InP ((110) face, n-type, clean UHV-cleaved surface, with Ag) | experimental | Schottky barrier for electrons 0.47 eV
InP ((110) face, n-type, vacuum-cleaved surface, with Ag, 300 K) | experimental | Schottky barrier for electrons 0.42 eV
ZnO ((0001) face, air-exposed surface, ideality factor 1.1, with Pt) | experimental | Schottky barrier for electrons 0.96 eV
ZnS (with Cu, 300 K) | experimental | Schottky barrier for electrons 1.8 eV
GaSb (n-type, highest reported value, with Al, 300 K) | experimental | Schottky barrier for electrons 0.6 eV
Si (n-type Si, with Pt) | experimental | Schottky barrier for electrons 0.9 eV
GaAs (film, MBE-grown GaAs, with Au, 298 K) | experimental | Schottky barrier for electrons 1 eV